Mg2SiO4 (973 K) | lab-measured | Grüneisen parameter 1.206
NaCl (from expansion and compressibility, Cv taken as 3R) | lab-measured | Grüneisen parameter 1.59